Measured properties

- Mg2Si: heat of fusion (measured) 20.4 kcal/mol
- Sb2Te3: heat of fusion (measured) 23.65 kcal/mol
- Sn (white): heat of fusion (measured) 1.69 kcal/mol
- GaCl3: heat of fusion (measured) 2.75 kcal/mol
- GaI3: heat of fusion (measured) 5.3 kcal/mol
- NaCN: heat of fusion (measured) 4 kcal/mol
- BaCl2 (beta): heat of fusion (measured) 3.82 kcal/mol
- Ba: heat of fusion (measured) 1.8 kcal/mol
- Ni3Sn2: heat of fusion (measured) 27.6 kcal/mol
- CaTiSiO5: heat of fusion (measured) 29.6 kcal/mol